NiAs2 (rammelsbergite, polished ore mineral, visible light, rounded) | measured | reflectance 60 %
Si (at 250 nm, crystalline, typical value, 298 K) | measured | reflectance 61 %
Cu3AsS4 (at 600 nm, enargite, unpolarised, mean over many grains, natural mineral) | measured | reflectance 26.2 %
Cu6Fe2SnS8 (P-4m2, at 400 nm, mawsonite, R1, polished section) | measured | reflectance 9.5 %
Au (white light (3050 K source), relative to pyrite 54.5%, 298 K) | measured | reflectance 74 %
Au (film, at 10000 nm, evaporated mirror coating, approximate) | measured | reflectance 98 %
PbAs2S4 (P21/c, at 580 nm, sartorite, R1, polished section) | measured | reflectance 33 %
C (at 600 nm, graphite) | measured | reflectance 24 %
Cu2Sb (P4/nmm, at 640 nm, cuprostibite, R2 of anisotropic polished section, natural mineral) | measured | reflectance 51.9 %
Sb2S3 (at 540 nm, stibnite, minimum) | measured | reflectance 33 %
Cu (visible light) | measured | reflectance 81 %
W (at 121.6 nm, 0.025 mm foil, near-normal incidence, 298 K) | measured | reflectance 25 %
PbS (Fm-3m, at 481 nm, galena) | measured | reflectance 46.3 %
Bi2Te2S (R-3m, at 640 nm, tetradymite, R1, lower of the two polarised reflectances) | measured | reflectance 53.4 %
Sb (at 9000 nm, polished surface) | measured | reflectance 72 %
PtAl2 (film, at 653 nm, reflectance maximum near 1.9 eV) | measured | reflectance 55 %